Q: What unit cell has been measured for Mn11(HPO3)8(OH)6 (P63mc)?
A: a = 13.196 Å, c = 5.177 Å.

Task: give the experimental result for Ca6Al2(OH)12(B(OH)4)4(OH)2(H2O)22 (P3c1, borate ettringite).
Answer: unit cell a = 11.03 Å, c = 10.699 Å